When Tl (4f5/2, for Tl) is measured, the core-level binding energy is 122 eV.
Researchers measured Cr (L2, for Cr) and found that its core-level binding energy is 584 eV.
When Al (Al 2p, clean reference sample, for Al) is measured, the core-level binding energy is 72.9 eV.
When B (amorphous, 1s, relative to Fermi level, for B) is measured, the core-level binding energy is 187.5 eV.
When Cu (2p3/2, for Cu, 300 K) is measured, the core-level binding energy is 932.7 eV.
When BN (powder, hexagonal, 1s, N-B component, approximate, for N) is measured, the core-level binding energy is 398.4 eV.
When Mg3Bi2 (2s, relative to Fermi level, for Mg) is measured, the core-level binding energy is 89.6 eV.
Researchers measured Yb (4d3/2, for Yb) and found that its core-level binding energy is 189 eV.
Researchers measured TiO2 (film, Ti 2p3/2, fitted component of mixed oxynitrided surface layer, for Ti) and found that its core-level binding energy is 458.28 eV.
When Ta (5p1/2, for Ta) is measured, the core-level binding energy is 42.4 eV.
Researchers measured NaAlSi3O8 (P-1, albite, 1s, natural mineral, for Na) and found that its core-level binding energy is 1071.8 eV.
Researchers measured CuO (2p3/2, C1s at 285.0 eV, for Cu) and found that its core-level binding energy is 933.6 eV.
Researchers measured Ta (3d5/2, for Ta) and found that its core-level binding energy is 1732 eV.
When NiO (2p1/2, Ni2+ component, slightly Ni-deficient NiO, for Ni) is measured, the core-level binding energy is 871.4 eV.
When BiOBr0.8I0.2 (powder, tetragonal, 4f7/2, nanosheets, for Bi) is measured, the core-level binding energy is 159.7 eV.
Researchers measured Au (4f7/2, standard gold sample, for Au) and found that its core-level binding energy is 83.96 eV.
Researchers measured Se (3d5/2, for Se) and found that its core-level binding energy is 54.6 eV.
Researchers measured TiN (Ti 2p, for Ti) and found that its core-level binding energy is 454.7 eV.
When Tm (4d5/2, for Tm) is measured, the core-level binding energy is 176 eV.
Researchers measured Si (2p, substrate under HfO2/SiO2 stack, for Si) and found that its core-level binding energy is 99.2 eV.
Researchers measured Y2O3 (film, 3d5/2, undoped film, for Y) and found that its core-level binding energy is 156.85 eV.
Researchers measured Li2B4O7 (O 2s, relative to Fermi level, corrected for charging, for O, 623 K) and found that its core-level binding energy is 26 eV.
When BaSO4 (4p1/2, for Ba) is measured, the core-level binding energy is 192 eV.
When Au (3d5/2 (M5), for Au) is measured, the core-level binding energy is 2206 eV.